YH3 is a semiconductor. Its band gap is 2.45 eV.

Another example is In(OH)3, with a band gap of around 5.15 eV.